Laboratory data

Experiments find that Ca9(H2O)2(PO4)6 (H5_7 type) has a unit cell of a = 9.27 Å, c = 6.89 Å.
Experiment gives WAl12 (b.c.c.) a unit cell of a = 7.58 Å.
Experiments find that K3MnO4 (I-42m, powder, β) has a unit cell of a = 5.9 Å, c = 8.01 Å.
Experiment gives AuSn2 (brookite type, oP24) a unit cell of a = 6.91 Å, b = 7.04 Å, c = 11.79 Å.
Experiments find that CuPd (Pm-3m, CsCl type) has a unit cell of a = 2.99 Å.
Experiment gives Ca10(PO4)6F1.2(OH)0.8 (powder, apatite) a unit cell of a = 9.41 Å, c = 6.89 Å.
Experiment gives Y3Ba5Cu8O18 a unit cell of a = 3.89 Å, b = 3.82 Å, c = 31.01 Å.
Experiments find that Ho2Se3 (polycrystal, ζ, Sc2S3 type) has a unit cell of a = 11.41 Å, b = 8.13 Å, c = 24.27 Å.
Experiments find that Ba0.5Sr1.5K0.5Na0.5Nb5O15 (ceramic, tetragonal tungsten bronze) has a unit cell of a = 12.43 Å, c = 3.94 Å.
Experiments find that KCd(NO2)3 (perovskite) has a unit cell of a = 5.33 Å.
Experiments find that SnS (orthorhombic) has a unit cell of a = 4.33 Å, b = 11.19 Å, c = 3.98 Å.
Experiments find that Pb5(VO4)3Br (P63/m, powder, apatite) has a unit cell of a = 10.39 Å, c = 7.36 Å.